Values from experiment

Measurements on Ba0.63K0.37Fe2As2 yield a superconducting temperature of 39 K.